{"formula": "Si (double acceptor, (0/-), substitutional, for Cd)", "source": "experimental", "defect level above the valence band [eV]": 0.55}
{"formula": "Cu2O (acceptor, approximate, for Cu vacancy)", "source": "experimental", "defect level above the valence band [eV]": 0.3}
{"formula": "GaP (deep acceptor, Fe3+/Fe2+, photoionization threshold, approximate, for Fe, 300 K)", "source": "experimental", "defect level above the valence band [eV]": 0.75}
{"formula": "NiO (occupied state, vacuum-annealed n-type, for O vacancy)", "source": "experimental", "defect level above the valence band [eV]": 0.6}